Laboratory data

## HgO (montroydite)
Experimental results
unit cell: a = 5.53 Å, b = 6.61 Å, c = 3.52 Å